{"formula": "Fe (Im-3m, α (bcc), for N)", "source": "measured", "activation energy of diffusion [eV]": 0.79805}
{"formula": "GaAs (apparent activation energy, for Au)", "source": "measured", "activation energy of diffusion [eV]": 2.64}
{"formula": "Si (for H, 1363 to 1473 K)", "source": "measured", "activation energy of diffusion [eV]": 0.48}
{"formula": "Si (for N, 1073 to 1473 K)", "source": "measured", "activation energy of diffusion [eV]": 2.8}
{"formula": "MgO (for Fe, 1273 to 2123 K)", "source": "measured", "activation energy of diffusion [eV]": 1.81}
{"formula": "Zn (hcp, for Zn)", "source": "measured", "activation energy of diffusion [eV]": 0.94574}
{"formula": "InSb (average D at lower Zn concentration, for Zn)", "source": "measured", "activation energy of diffusion [eV]": 0.86}
{"formula": "Nb (Im-3m, bcc, for O)", "source": "measured", "activation energy of diffusion [eV]": 1.109}